As measured, Pu (γ, face-centered orthorhombic, 483 to 583 K) is found to have a linear thermal expansion coefficient of 34.6 10⁻⁶/K.
As measured, Ti2AlN (211 MAX phase, along a) is found to have a linear thermal expansion coefficient of 8.6 10⁻⁶/K.
MgO (ceramic, 673 K) was studied experimentally, and its linear thermal expansion coefficient equals 13 10⁻⁶/K.
As measured, Ag (200 K) is found to have a linear thermal expansion coefficient of 17.8 10⁻⁶/K.
As measured, ZrMo2O8 (trigonal, along c, 298 to 473 K) is found to have a linear thermal expansion coefficient of 82.4 10⁻⁶/K.
As measured, BaCe0.8Y0.2O3 (hydrated, O3-delta) is found to have a linear thermal expansion coefficient of 11.1 10⁻⁶/K.
As measured, Gd3Ga5O12 (Ia-3d, garnet) is found to have a linear thermal expansion coefficient of 8.96 10⁻⁶/K.
As measured, Ti (P63/mmc, hcp, commercially pure) is found to have a linear thermal expansion coefficient of 8.4 10⁻⁶/K.
Co (β (HCP)) was studied experimentally, and its linear thermal expansion coefficient equals 13.4 10⁻⁶/K.
Ni was studied experimentally, and its linear thermal expansion coefficient equals 13.68 10⁻⁶/K.
As measured, AlAs (F-43m, zincblende) is found to have a linear thermal expansion coefficient of 4.9 10⁻⁶/K.
As measured, Al2O3 (ceramic, 99.5% pure, 298 to 673 K) is found to have a linear thermal expansion coefficient of 6.5 10⁻⁶/K.